Values from experiment

| formula | shear modulus [GPa], measured |
|---|---|
| MgO (Fm-3m, rock salt, Hill average from single-crystal constants, 300 K) | 131.11 |
| Na (cubic, 298 K) | 1.74 |
| Cu50Zr50 (amorphous) | 31.3 |
| Ir (298 K) | 220 |
| Sc (P63/mmc, hcp) | 31.3 |
| SiO2 (P42/mnm, stishovite) | 220 |
| H2O (P63/mmc, polycrystal, ice Ih, 260 K) | 3.6 |
| KCl (Fm-3m, sylvite, 298 K) | 9.4 |
| KBr0.22I0.78 (Fm-3m, rock salt, Hill average of single-crystal constants, 300 K) | 6.26 |
| Ga2O3 (C2/m, β, Voigt average of measured single-crystal stiffnesses, 298 K) | 88 |
| Mo | 123 |
| Ag | 28.6 |